Laboratory data

Sn3P4 (P4Sn3 type) by measurement -> unit cell a = 4.432 Å
Tb2Fe14BH4.3 (P42/mnm, 298 K) by measurement -> unit cell a = 8.863 Å, c = 12.144 Å
KCoF3 (E2_1 (perovskite type)) by measurement -> unit cell a = 4.08 Å
RhNbO4 (P42/mnm, C4 (rutile) type) by measurement -> unit cell a = 4.7 Å, c = 3.02 Å
Zn2Te3O8 (zincospiroffite, natural mineral, ideal formula) by measurement -> unit cell a = 12.72 Å, b = 5.15 Å, c = 11.82 Å
PtS2 (P-3m1, CdI2 type) by measurement -> unit cell c = 5.019 Å
Gd4GaSbS9 (orthorhombic) by measurement -> unit cell a = 13.573 Å, b = 13.896 Å, c = 14.098 Å
NaAlSiO4 (high carnegieite (cubic), 1023 K) by measurement -> unit cell a = 7.325 Å